Measured properties

[measured] Fe (fcc, zero-pressure value from linear pressure fit): bulk modulus = 127 GPa
[measured] Fe0.8Mn0.1Cd0.05In0.05PSe3 (R-3, low-pressure phase, Birch-Murnaghan fit, nominal composition): bulk modulus = 55 GPa
[measured] CsBr (from single-crystal elastic constants, 300 K): bulk modulus = 15.2 GPa
[measured] RhAs3 (Im-3, skutterudite): bulk modulus = 130 GPa
[measured] Mg2SiO4 (powder, forsterite, isothermal, 298 K): bulk modulus = 120 GPa
[measured] Sn (polycrystal, rolled): bulk modulus = 54 GPa
[measured] Fe3O4: bulk modulus = 182 GPa
[measured] CeS: bulk modulus = 82 GPa
[measured] FeO (wustite, isothermal): bulk modulus = 153 GPa
[measured] Gd2O3 (C-type cubic, B0' fixed at 4): bulk modulus = 134 GPa
[measured] Nb (measurement temperature between 1 and 300 K): bulk modulus = 170.2 GPa
[measured] ZrO2 (cotunnite, high-pressure phase): bulk modulus = 332 GPa
[measured] Fe2.22Mg0.60Ca0.09Mn0.09Al2Si3O12 (garnet, adiabatic, 298 K): bulk modulus = 177 GPa
[measured] Mg2SiO4 (wadsleyite (β)): bulk modulus = 172 GPa
[measured] Mg1.7Fe0.3SiO4 (olivine): bulk modulus = 130 GPa
[measured] Y (hcp): bulk modulus = 40 GPa